Laboratory data

Researchers measured Nd2Se3 (I-43d, Th3P4 type) and found that its melting point is 1650 °C.